Measured properties

| composition | superconducting temperature [K], lab-measured |
|---|---|
| SrTiO3 (5.5e+17 carriers per cm³, perovskite, n-type, low carrier density) | 0.086 |
| Bi2Sr2Ca2Cu3O10 (oxygen excess delta) | 113 |
| Gd0.8Th0.2OFeAs (1111) | 56 |
| Zr (P63/mmc, α, A3) | 0.61 |